compound, source, refractive index
"NaAlSi2O6(H2O) (at 589 nm, analcite)", experimental, 1.489
"SiO2 (amorphous, film, plasma deposited at 200 C)", experimental, 1.47
"(NH4)2FeCl5(H2O) (at 589 nm, kremersite, greatest principal value)", experimental, 1.814
"Y3Al5O12 (at 632.8 nm, garnet, 298 K)", experimental, 1.8297
"BaSnO3 (at 800 nm, melt-grown)", experimental, 2.07
"GaP (F-43m, at 540 nm, zincblende)", experimental, 3.4595
"Si3N4 (amorphous, film, at 546 nm, CVD film)", experimental, 1.96
"Mg2Si5Al4O18 (Cccm, at 589 nm, cordierite, greatest principal value)", experimental, 1.56
"InAs (infrared, beyond absorption edge at 3.8 um)", experimental, 3.4
"K2Mg(SO4)2(H2O)6 (at 589 nm, picromerite, single value)", experimental, 1.462
BaF2 (at 5300 nm), experimental, 1.449
"ZnSO4(H2O)7 (at 589 nm, middle principal value)", experimental, 1.4801
"AlP (F-43m, zincblende, near the band gap energy, 298 K)", experimental, 3
"MgF2 (film, at 300 nm)", experimental, 1.4
"CaMgSiO4 (at 589 nm, monticellite, greatest principal value)", experimental, 1.68
"SiO2 (amorphous, film, at 600 nm, 188.9 nm film grown on Si, Sellmeier fit)", experimental, 1.464